{"formula": "Zn (mean over 0-100 C, 273 to 373 K)", "source": "experimental", "heat capacity [J/(mol K)]": 25}
{"formula": "SnO (P4/nmm, tetragonal, 298.15 K)", "source": "experimental", "heat capacity [J/(mol K)]": 47.8}
{"formula": "PbB4O7 (298 K)", "source": "experimental", "heat capacity [J/(mol K)]": 168}
{"formula": "PuS (293 K)", "source": "experimental", "heat capacity [J/(mol K)]": 62.4}
{"formula": "Ni", "source": "experimental", "heat capacity [J/(mol K)]": 26.6}
{"formula": "Cu0.7Zn0.3", "source": "experimental", "heat capacity [J/(mol K)]": 24}
{"formula": "NaNO2 (Imm2, orthorhombic, 298 K)", "source": "experimental", "heat capacity [J/(mol K)]": 69}
{"formula": "CaSO3 (298 K)", "source": "experimental", "heat capacity [J/(mol K)]": 91.63}